{"formula": "Y3Al0.4Cr0.4Fe4.2O12 (Ia-3d, powder, garnet, octahedral (a) site, for Fe, 298 K)", "source": "experimental", "hyperfine field [T]": 45}
{"formula": "Sr3Fe2WO9 (powder, double perovskite, average over all Fe sites, for Fe, 4.2 K)", "source": "experimental", "hyperfine field [T]": 53}
{"formula": "Fe0.55Mn0.35Al0.10 (powder, fcc, mean of field distribution, disordered quenched alloy, nominal composition, for Fe, 298 K)", "source": "experimental", "hyperfine field [T]": 2.1}
{"formula": "FeOOH (goethite (α), for Fe, 295 K)", "source": "experimental", "hyperfine field [T]": 38}
{"formula": "Y3Al0.2Cr0.2Fe4.6O12 (Ia-3d, powder, garnet, tetrahedral (d) site, for Fe, 298 K)", "source": "experimental", "hyperfine field [T]": 39}
{"formula": "La0.2Ca0.8FeO2.6 (octahedral site, second of two components, for Fe, 295 K)", "source": "experimental", "hyperfine field [T]": 52}
{"formula": "Gd3Fe28Cr1 (Fe site type 3, for Fe, 4.2 K)", "source": "experimental", "hyperfine field [T]": 28}
{"formula": "Y3Co11B4 (6i site, for Co, 4.2 K)", "source": "experimental", "hyperfine field [T]": 5.3}
{"formula": "Y2Co7B3 (Co 6i1 site, first of two signals, for Co, 4.2 K)", "source": "experimental", "hyperfine field [T]": 8}
{"formula": "Fe5HO8(H2O)4 (powder, ferrihydrite, average field, poorly crystallized synthetic sample, for Fe, 20 K)", "source": "experimental", "hyperfine field [T]": 45}
{"formula": "Eu3Fe5O12 (garnet, tetrahedral d site, for Fe, 295 K)", "source": "experimental", "hyperfine field [T]": 40}
{"formula": "Er3Fe5O12 (garnet, octahedral a site, for Fe, 295 K)", "source": "experimental", "hyperfine field [T]": 49}
{"formula": "Fe (film, fct, 7 monolayers on Cu(001), peak of field distribution, for Fe, 160 K)", "source": "experimental", "hyperfine field [T]": 31}
{"formula": "Fe (dilute impurity in iron host, for Cr)", "source": "experimental", "hyperfine field [T]": 6.6}
{"formula": "FeOCl (powder, for Fe, 4.2 K)", "source": "experimental", "hyperfine field [T]": 44}